As measured, Pb3Cu(CrO4)(SiO3)(OH)4(H2O)2 (macquartite, calculated from X-ray cell) is found to have a density of 5.6 g/cm³.
S (R-3, rhombohedral, S6 rings, 298 K) was studied experimentally, and its density equals 2.2 g/cm³.
SiB4 (rhombohedral) was studied experimentally, and its density equals 2.4 g/cm³.
As measured, Li2NbS4 (Fm-3m, powder, rock salt, mechanochemically prepared, may contain amorphous phase) is found to have a density of 3.1 g/cm³.
As measured, N2O3 (solid, 78 K) is found to have a density of 1.8 g/cm³.
Ta2GaC (211 MAX phase, theoretical density from lattice parameters) was studied experimentally, and its density equals 13 g/cm³.
As measured, Er2(SO4)3 (Pbcn) is found to have a density of 3.6 g/cm³.
Gd (P63/mmc, hcp, 293 K) was studied experimentally, and its density equals 7.9 g/cm³.